| Material | Band gap (eV) |
|---|---|
| Y₂S₃ | 2.58 |
| CdS (wurtzite) | 2.42 |